Q: What unit cell has been measured for MoO3 (molybdite, Pbnm setting, 299 K)?
A: a = 3.962 Å, b = 13.858 Å, c = 3.697 Å.

Task: give the experimental result for Ca8H2(PO4)6(H2O)5 (octacalcium phosphate).
Answer: unit cell a = 19.87 Å, c = 6.87 Å

Q: What unit cell has been measured for WBe2 (hexagonal)?
A: a = 4.449 Å, c = 7.285 Å.

Task: give the experimental result for AlMn3C (perovskite-type).
Answer: unit cell a = 3.869 Å

Q: What unit cell has been measured for Mg3Y2Zn3 (Fm-3m, W phase, fcc, submicron precipitates in extruded Mg98.5Y1Zn0.5 alloy)?
A: a = 6.83 Å.

Q: What unit cell has been measured for HgTeO3 (triclinic)?
A: a = 6.139 Å, b = 7.361 Å, c = 7.459 Å.

Task: give the experimental result for CsCuVF6 (cubic).
Answer: unit cell a = 10.39 Å

Task: give the experimental result for In3Yb (Pm-3m, ordered Cu3Au type).
Answer: unit cell a = 4.616 Å

Q: What unit cell has been measured for Al5(PO4)(SO4)(OH)10(H2O)8 (hotsonite, triclinic)?
A: c = 10.555 Å.

Q: What unit cell has been measured for Zn0.5016Mn0.4984S (P63mc, wurtzite, annealed at 1200 C)?
A: a = 3.905 Å, c = 6.362 Å.

Q: What unit cell has been measured for SbI3 (monoclinic)?
A: a = 7.281 Å, b = 10.902 Å, c = 8.946 Å.

Task: give the experimental result for YFe4P12 (Im-3, filled skutterudite).
Answer: unit cell a = 7.79 Å

Task: give the experimental result for Cd3P2 (tetragonal Zn3P2 type).
Answer: unit cell c = 12.28 Å

Task: give the experimental result for La (Fm-3m, β (fcc, A1), phase stable above 310 C).
Answer: unit cell a = 5.304 Å

Task: give the experimental result for TiCu3 (D0a, βCu3Ti type, metastable, rapidly solidified).
Answer: unit cell a = 5.45 Å, b = 4.426 Å, c = 4.307 Å

Q: What unit cell has been measured for LaNi5 (P6/mmm, CaCu5 type)?
A: a = 5.02 Å, c = 3.96 Å.